Reported measurements

| formula | unit cell, measured |
|---|---|
| Os0.3Ta0.7 (P42/mnm, sigma) | a = 9.88 Å, c = 5.14 Å |
| TaFeTe4 (β, after heating to 450 °C, coexisting with α phase) | c = 13.125 Å |
| Cu2ZnSiSe4 (orthorhombic) | c = 6.445 Å |
| K4Fe(CN)6 (orthorhombic) | a = 14.01 Å, b = 21.027 Å, c = 4.175 Å |